Ca4.36Zn0.64Nb2TiO12 (ceramic, microwave frequency (about 4 GHz)) by measurement -> static permittivity 43
LiBr (Fm-3m, NaCl structure, 200 K) by measurement -> static permittivity 13
InAs (cubic) by measurement -> static permittivity 15
BN (ceramic, hot-pressed, approximate) by measurement -> static permittivity 4